{"formula": "AlN (ceramic, sintered with Y2O3 additive, 1900 C, 3 h)", "source": "measured", "thermal conductivity [W/(m K)]": 218}
{"formula": "Pd (373 K)", "source": "measured", "thermal conductivity [W/(m K)]": 74}
{"formula": "Pt0.442Rh0.558 (60 wt% Pt, 40 wt% Rh, 300 K)", "source": "measured", "thermal conductivity [W/(m K)]": 47.1}
{"formula": "Cu0.68Ni0.32 (cupronickel, 70% Cu 30% Ni taken as weight percent)", "source": "measured", "thermal conductivity [W/(m K)]": 29.3}
{"formula": "Fe2O3 (373 K)", "source": "measured", "thermal conductivity [W/(m K)]": 8.5}
{"formula": "Ag (273 K)", "source": "measured", "thermal conductivity [W/(m K)]": 435}
{"formula": "C (Fd-3m, diamond, type IIa, 80 K)", "source": "measured", "thermal conductivity [W/(m K)]": 15000}
{"formula": "Pb", "source": "measured", "thermal conductivity [W/(m K)]": 34.76}